Researchers measured Cr (Im-3m, bcc, average over spin density wave, for Cr) and found that its ordered moment is 0.43 μB.
Researchers measured MnF3 (for Mn) and found that its ordered moment is 4 μB.
Researchers measured Th2Fe17 (18f site, for Fe, 85 K) and found that its ordered moment is 1.83 μB.
Researchers measured NpNi2 (Fd-3m, cubic Laves phase (MgCu2 type), for Np) and found that its ordered moment is 1.2 μB.